Values from experiment

Task: give the experimental result for NpN.
Answer: magnetic order ferromagnetic

Q: What magnetic order has been measured for Cr (slightly incommensurate spin density wave)?
A: antiferromagnetic.